Experimental results

| composition | magnetic order, measured |
|---|---|
| TmAu2 (MoSi2 type) | antiferromagnetic |
| Mn2CoSn (polycrystal, B2) | ferromagnetic |
| Fe1.34Ti0.66O3 (titanohematite) | ferrimagnetic |
| Sr3Fe2WO9 (perovskite) | ferrimagnetic |
| Cr0.972Fe0.028 (commensurate) | antiferromagnetic |
| EuCo2P2 (I4/mmm, ThCr2Si2 type, Eu sublattice order, uncollapsed structure) | antiferromagnetic |
| La0.5Sr0.5MnO3 (perovskite) | ferromagnetic |
| Dy3Al5O12 (metamagnet, low-field state, 1.375 K) | antiferromagnetic |
| NpCoGa5 | antiferromagnetic |
| DyFeO3 (Pnma, orthorhombic perovskite, Fe sublattice) | antiferromagnetic |
| CoZnTiO4 (spinel) | antiferromagnetic |
| LaFeO3 (bulk, very small net magnetization) | antiferromagnetic |
| Tm (complex structure) | ferrimagnetic |
| Ba0.4La0.6CoO3 | ferromagnetic |
| CaFe2As2 (ThCr2Si2 type) | antiferromagnetic |
| Bi0.9Pb0.1Fe0.9Zr0.1O3 (R3c, perovskite, R3c, G-type, 10 K) | antiferromagnetic |
| Mn3GaC | antiferromagnetic |
| NiS2 (Pa-3, pyrite, weak ferromagnetic component below 30 K) | antiferromagnetic |
| Nd2CoTiO6 (double perovskite, canted at about 3 K) | antiferromagnetic |
| MnAu3 (ordered phase) | antiferromagnetic |
| TbNiC2 (orthorhombic) | antiferromagnetic |
| LaPbCoSbO6 (P21/c, polycrystal, double perovskite) | antiferromagnetic |
| FeO (Fm-3m, NaCl type, real samples are iron-deficient) | antiferromagnetic |
| UPd2Al3 (coexists with superconductivity below Tc) | antiferromagnetic |